{"formula": "CuSiF6(H2O)6 (at 656 nm, along c)", "source": "measured", "refractive index": 1.4}
{"formula": "AlAsO4(H2O)2 (Pbca, at 589 nm, mansfieldite, greatest principal value)", "source": "measured", "refractive index": 1.6}
{"formula": "BP (at 589 nm)", "source": "measured", "refractive index": 3.2}
{"formula": "KAl3Si3O10(OH)F (at 589 nm, mica, greatest principal value)", "source": "measured", "refractive index": 1.6}